Reported measurements

Q: What elastic constant C13 has been measured for Fe2SiO4 (fayalite, 360 K)?
A: 97.7 GPa.

Task: give the experimental result for Ho (P63/mmc, hcp, 300 K).
Answer: elastic constant C13 20.6 GPa

Q: What elastic constant C13 has been measured for SiO2 (coesite, 298 K)?
A: 103 GPa.

Q: What elastic constant C13 has been measured for Hf (α, adiabatic, 298 K)?
A: 66.1 GPa.

Task: give the experimental result for Ni2SiO4 (olivine, 298 K).
Answer: elastic constant C13 110 GPa

Task: give the experimental result for Al2O3 (R-3c, corundum, 298 K).
Answer: elastic constant C13 117 GPa

Q: What elastic constant C13 has been measured for CaSO4 (anhydrite)?
A: 15.2 GPa.

Q: What elastic constant C13 has been measured for Ti?
A: 66 GPa.

Q: What elastic constant C13 has been measured for (NH4)2BeF4 (190 K)?
A: 17.1 GPa.

Task: give the experimental result for Na0.396K0.005Mg0.537Ca0.550Fe0.072Cr0.022Ti0.007Mn0.001Al0.433Si1.971O6 (omphacite, hydrous, ~710 ppm water, 298 K).
Answer: elastic constant C13 70 GPa

Q: What elastic constant C13 has been measured for Ti (hexagonal)?
A: 62 GPa.

Q: What elastic constant C13 has been measured for Y (P63/mmc, hcp, 400 K)?
A: 21 GPa.

Task: give the experimental result for SiO2 (α-quartz, approximately constant field).
Answer: elastic constant C13 12.4 GPa

Q: What elastic constant C13 has been measured for CaCO3 (R-3c, calcite, 498 K)?
A: 49.44 GPa.

Q: What elastic constant C13 has been measured for Ru (P63/mmc, hcp, 300 K)?
A: 168 GPa.

Q: What elastic constant C13 has been measured for Te (trigonal, 298 K)?
A: 24.9 GPa.